Reported measurements

When Pt0.68Fe0.32 (antiferromagnetic phase, k = [1/2 0 0], for Fe, 4.2 K) is measured, the ordered moment is 3.3 μB.